molybdenum(VI) oxide (MoO₃)
Bandgap: 3.0 eV

tetravanadium heptoxide (V₄O₇)
Bandgap: 0.15 eV

Ba₅Nb₄O₁₅
Bandgap: 3.8 eV

ceria (CeO₂)
Bandgap: 3.2 eV